Experimental results

[experimental] Li3Sb (β, cubic): band gap = 1.25 eV
[experimental] ZnS (0 K): band gap = 3.85 eV